{"formula": "Nd(Co0.56Fe0.44)9Si2 (I41/amd)", "source": "measured", "saturation moment per atom [μB]": 1.3}
{"formula": "GdFe2 (Fd-3m, MgCu2 type)", "source": "measured", "saturation moment per atom [μB]": 1.1}
{"formula": "Co (cubic, absolute saturation, extrapolated to 0 K)", "source": "measured", "saturation moment per atom [μB]": 1.7}
{"formula": "Fe0.65Co0.35 (Im-3m, bcc (A2))", "source": "measured", "saturation moment per atom [μB]": 2.5}
{"formula": "MnB", "source": "measured", "saturation moment per atom [μB]": 0.96}
{"formula": "PtNFe3", "source": "measured", "saturation moment per atom [μB]": 1.6}
{"formula": "GdMn2 (Fd-3m, C15, extrapolated to infinite field, 4.2 K)", "source": "measured", "saturation moment per atom [μB]": 0.97}
{"formula": "Nd3Co11B4 (P6/mmm)", "source": "measured", "saturation moment per atom [μB]": 0.66}
{"formula": "Na5V3F14 (chiolite type)", "source": "measured", "saturation moment per atom [μB]": 0.088}
{"formula": "Ho3Fe5O12 (Ia-3d, garnet, spontaneous moment extrapolated to 0 K, 0 K)", "source": "measured", "saturation moment per atom [μB]": 0.69}
{"formula": "TbNi4B", "source": "measured", "saturation moment per atom [μB]": 1.1}
{"formula": "CeFe10SiC0.5 (spontaneous magnetization, 4.2 K)", "source": "measured", "saturation moment per atom [μB]": 1.1}
{"formula": "Co", "source": "measured", "saturation moment per atom [μB]": 1.6}
{"formula": "NiFe2O4 (Fd-3m, spinel, quenched from 1623 K, 0 K)", "source": "measured", "saturation moment per atom [μB]": 0.33}
{"formula": "MnB (0 K)", "source": "measured", "saturation moment per atom [μB]": 0.97}
{"formula": "Y2Co14B0.5C0.5 (at 6 T, 1.5 K)", "source": "measured", "saturation moment per atom [μB]": 1.1}